Task: give the experimental result for AlSb.
Answer: electronic permittivity 10.2

Task: give the experimental result for InN (direction not distinguished).
Answer: electronic permittivity 8.4